Measured properties

| formula | size of the valence band offset [eV], experimental |
|---|---|
| ZnS (film, with CuIn0.7Ga0.3Se2, CuIn0.7Ga0.3Se2's edge is higher) | 1.2 |
| Cu2O (In2O3 is Sn-doped, with In2O3, Cu2O's edge is higher) | 2.1 |
| InN (InN/GaN order; depends on growth order, with GaN) | 0.93 |
| Ga2O3 (β, Ga2O3 deposited by PLD, with AlN, AlN's edge is higher) | 0.55 |
| ZnO (film, with CuInSe2, CuInSe2's edge is higher) | 2.2 |
| CuInS2 (with Si) | 0.08 |
| GaAs ((-1-1-1) face, GaAs 2x2 starting surface, with Ge) | 0.48 |
| Si ((111) face, hydrogen-passivated Si surface, with Bi2Se3) | 0.19 |
| InN ((000-1) face, wurtzite, N-polar, includes polarization effects, with GaN, InN's edge is higher) | 0.54 |
| SiC (P63mc, 6H, with SiO2, SiC's edge is higher) | 2.9 |
| Al0.3Ga0.7As (with GaAs) | 0.13 |
| Al2O3 (film, Al2O3 by ALD, type I, error 0.20 eV, with Ga2O3, Ga2O3's edge is higher) | 0.07 |
| La2Hf2O7 (film, with Si) | 2.4 |
| AlN ((0001) face, with InN) | 1.32 |
| Si (superclean thermal oxide about 2 nm, annealed in N2 at 800 C for 60 min, with SiO2) | 5.1 |
| Ge (non-degenerate p-type Ge on non-degenerate GaAs, approximate, derived from built-in voltages, with GaAs, 298 K) | 0.55 |
| ZnO (film, ZnO grown by plasma-enhanced MBE, with GaN, GaN's edge is higher) | 0.8 |
| GaAs (Si overlayer on f substrate, with Si, Si's edge is higher) | 0.05 |
| CuInSe2 (chalcopyrite, with ZnSe) | 0.7 |
| CdS ((100) face, crystalline CdS on InP(100), with InP) | 0.77 |
| In0.05Ga0.95As (film, strained GaInAs layer on GaAs, with GaAs, In0.05Ga0.95As's edge is higher) | 0.049 |
| SnO2 (with In2O3) | 0 |
| GaAs (with ZnSe, GaAs's edge is higher) | 0.98 |
| Si3N4 (amorphous, film, approximate value, with Si, Si's edge is higher) | 1.5 |
| GaSb (averaged from measurements, with InAs, GaSb's edge is higher) | 0.56 |
| GaAs ((001) face, MgO on GaAs(001), with MgO) | 4.2 |
| (In0.74Ga0.26)2O3 (film, as-deposited ALD Al2O3 on oxide film, before annealing, with Al2O3, (In0.74Ga0.26)2O3's edge is higher, 298 K) | 1.23 |
| GaSb ((110) face, amorphous Si on GaSb(110), staggered gaps, with Si) | 0.05 |
| GaSb (with AlSb) | 0.35 |
| Ge ((110) face, amorphous Ge deposited on cleaved GaAs at 20 C, with GaAs) | 0.65 |
| Ge ((111) face, approximate, Ge deposited on Si(111) 7x7, with Si, Ge's edge is higher) | 0.4 |
| AlSb (F-43m, zincblende, with InAs, AlSb's edge is higher) | 0.09 |